Values from experiment

CdTe (with InSb, InSb's edge is higher) by measurement -> size of the valence band offset 0.87 eV
Ge ((001) face, with GaAs, Ge's edge is higher) by measurement -> size of the valence band offset 0.53 eV
InAs (film, strained InAs on AlSb, InSb-like interface, with AlSb, AlSb's edge is higher) by measurement -> size of the valence band offset 0.14 eV
GaN (P63mc, wurtzite, with AlN, 300 K) by measurement -> size of the valence band offset 0.7 eV
AlN (film, wurtzite, AlN grown on 6H-SiC, strained, extrapolated to zero thickness, with SiC) by measurement -> size of the valence band offset 1.7 eV
GaP (no intralayer, with Si, Si's edge is higher) by measurement -> size of the valence band offset 0.8 eV
ZnSe (no intralayer, with Ge) by measurement -> size of the valence band offset 1.4 eV
CuBr (with Ge, Ge's edge is higher) by measurement -> size of the valence band offset 0.7 eV
CuGaSe2 (chalcopyrite, with CdS) by measurement -> size of the valence band offset 0.9 eV
MgO (n-type GaAs, with GaAs, GaAs's edge is higher) by measurement -> size of the valence band offset 4.2 eV
GaAs (n-type AlGaAs on semi-insulating GaAs, with Al0.5Ga0.5As) by measurement -> size of the valence band offset 0.35 eV
Al0.39Ga0.61As (with GaAs) by measurement -> size of the valence band offset 0.175 eV
SiO2 (PEALD SiO2, with GaN, GaN's edge is higher) by measurement -> size of the valence band offset 3.2 eV
CdSe (with Si) by measurement -> size of the valence band offset 1.2 eV
BeTe (with ZnSe) by measurement -> size of the valence band offset 0.9 eV
Al0.2Ga0.8As (isotype p-p heterojunction, from measured and simulated C/V, with Al0.5Ga0.5As) by measurement -> size of the valence band offset 0.113 eV
Si ((111) face, effective offset, interfacial S-Si dipole layer, with CuInS2) by measurement -> size of the valence band offset 0.08 eV
Si (superclean thermal oxide about 2 nm, unannealed, with SiO2) by measurement -> size of the valence band offset 4.5 eV
MnO (film, ultrathin MOCVD MnO layer on plasma-TEOS amorphous SiO2, with SiO2) by measurement -> size of the valence band offset 2 eV
SrTiO3 (with MgO) by measurement -> size of the valence band offset 0 eV
InN ((000-1) face, wurtzite, N-polar, includes polarization effects, with AlN, InN's edge is higher) by measurement -> size of the valence band offset 1.8 eV
HfO2 (film, with GaAs, GaAs's edge is higher) by measurement -> size of the valence band offset 2.59 eV
(In0.25Ga0.75)2O3 (film, as-deposited ALD Al2O3 on oxide film, before annealing, with Al2O3, (In0.25Ga0.75)2O3's edge is higher, 298 K) by measurement -> size of the valence band offset 0.88 eV
GaN (heterojunction listed as GaN/AlN, on SiC or Al2O3, with AlN, GaN's edge is higher) by measurement -> size of the valence band offset 0.6 eV
SiO2 (film, MBE film, with GaN, GaN's edge is higher) by measurement -> size of the valence band offset 2 eV
GaP (with Ge, Ge's edge is higher) by measurement -> size of the valence band offset 0.96 eV
GaAs ((110) face, GaAs grown on AlAs at 580 C, with AlAs) by measurement -> size of the valence band offset 0.4 eV
GaAs (with Ge) by measurement -> size of the valence band offset 0.53 eV
ZnSe (with GaAs, GaAs's edge is higher) by measurement -> size of the valence band offset 0.96 eV
CuInSe2 (chalcopyrite, with ZnSe) by measurement -> size of the valence band offset 0.5 eV
(Al0.14Ga0.86)2O3 (β, ALD Al2O3, type I, with Al2O3, (Al0.14Ga0.86)2O3's edge is higher) by measurement -> size of the valence band offset 0.23 eV
InAs ((001) face, with AlSb, AlSb's edge is higher) by measurement -> size of the valence band offset 0.13 eV